Values from experiment

compound & method & thermal conductivity [W/(cm K)] \\
\hline
BeO (hexagonal) & experiment & 2.3 \\
MgAl7O11.5 (Fd-3m, spinel, 80.49 K) & experiment & 0.58 \\
Sn (high-purity, 400 K) & experiment & 0.62 \\
PbSe (lattice part, 298 K) & experiment & 0.017 \\
PbS (lattice part, 300 K) & experiment & 0.024 \\
TiO2 (P42/mnm, rutile, approximate value) & experiment & 0.08 \\
PbTe (cubic, 300 K) & experiment & 0.022 \\
TiC (Fm-3m, fcc B1, 293 K) & experiment & 0.17 \\
MnTe (stoichiometric, 298 K) & experiment & 0.013 \\
Ir (Fm-3m, fcc, 295 K) & experiment & 1.4 \\
SiC (mixed 6H and 15R, p-type, heavily doped, impurity 4e19 per cm3, in the basal plane, 300 K) & experiment & 1.4 \\
Si3N4 (hexagonal) & experiment & 0.18 \\
C (Fd-3m, diamond, type I, 200 K) & experiment & 14 \\
Be3Al2Si6O18 (P6/mcc, beryl, green natural crystal, in the basal plane, 399.2 K) & experiment & 0.042 \\
W (purity at least 99.9%, 1800 K) & experiment & 1 \\
Al2O3 (R-3c, corundum, along a, 424.3 K) & experiment & 0.22 \\
Y3Al5O12 (Nd-doped, 4.2e19 Nd per cm3, 133 K) & experiment & 0.32 \\
Pr (α, 298 K) & experiment & 0.12 \\
Fe (273 K) & experiment & 0.87 \\
Cu (99.999+% pure, 1200 K) & experiment & 3.4 \\
Fe (purity at least 99.9%, 2 K) & experiment & 1.5 \\
Ti (80 K) & experiment & 0.34 \\
Nb (500 K) & experiment & 0.57 \\
Zr (at least 99.9% pure, 1400 K) & experiment & 0.28 \\